Laboratory data

In the laboratory, Ca(OH)2 (P-3m1, portlandite (CdI2 type), 299 K) shows a density of 2.2 g/cm³.